Laboratory data

According to lab measurements, GaP (optical gap, hydrostatic, 298 K) has a pressure slope of the gap of -11 meV/GPa.
According to lab measurements, GaAs (laser emission under pressure, 77 K) has a pressure slope of the gap of 115 meV/GPa.
According to lab measurements, ZnTe has a pressure slope of the gap of 115 meV/GPa.
In the laboratory, ZnS (linear coefficient) shows a pressure slope of the gap of 64 meV/GPa.
In the laboratory, ZnO (direct gap E0) shows a pressure slope of the gap of 27 meV/GPa.
According to lab measurements, InP (1.5e+16 carriers per cm³, direct gap, n-type, linear coefficient of quadratic fit, photoluminescence, 298 K) has a pressure slope of the gap of 88 meV/GPa.
In the laboratory, CdTe (absorption) shows a pressure slope of the gap of 78 meV/GPa.
In the laboratory, NaBr (Fm-3m, NaCl structure, from shift of lowest exciton absorption peak, up to 3 kbar, UV absorption under pressure) shows a pressure slope of the gap of 138 meV/GPa.
According to lab measurements, AgInSe2 (absorption, 300 K) has a pressure slope of the gap of 27 meV/GPa.
According to lab measurements, InP (gap at the Γ point) has a pressure slope of the gap of 85 meV/GPa.
In the laboratory, SrWO4 (I41/a, scheelite, direct gap) shows a pressure slope of the gap of 3.7 meV/GPa.
According to lab measurements, CuInSe2 has a pressure slope of the gap of 30 meV/GPa.